Values from experiment

BaTiO3 was studied experimentally, and its elastic constant C44 equals 54.3 GPa.
As measured, WC (P-6m2, α-WC) is found to have an elastic constant C44 of 328 GPa.
As measured, GaSb (F-43m, ZnS type, adiabatic) is found to have an elastic constant C44 of 43.2 GPa.
As measured, RbCl (222 K) is found to have an elastic constant C44 of 4.75 GPa.
CdTe (F-43m, cubic ZnS structure) was studied experimentally, and its elastic constant C44 equals 19.9 GPa.
As measured, Cu0.9547Zn0.0453 is found to have an elastic constant C44 of 74.2 GPa.
As measured, Ca5(PO4)3F (fluoroapatite) is found to have an elastic constant C44 of 42.5 GPa.
As measured, Ag (Fm-3m, fcc, 298 K) is found to have an elastic constant C44 of 45.3 GPa.
As measured, Ni (298 K) is found to have an elastic constant C44 of 119 GPa.
MgAl2O4 (spinel) was studied experimentally, and its elastic constant C44 equals 158.6 GPa.
As measured, Si is found to have an elastic constant C44 of 79.7 GPa.
As measured, Ti0.615V0.385 (Im-3m, β (bcc)) is found to have an elastic constant C44 of 40.95 GPa.
Dy (P63/mmc, hcp, 298 K) was studied experimentally, and its elastic constant C44 equals 24.3 GPa.
Lu (P63/mmc, hcp, 198 K) was studied experimentally, and its elastic constant C44 equals 27.34 GPa.
(NH4)2BeF4 (200 K) was studied experimentally, and its elastic constant C44 equals 9.67 GPa.
Pb(Mg0.3333Nb0.6667)0.67Ti0.33O3 (constant electric field, poled) was studied experimentally, and its elastic constant C44 equals 69 GPa.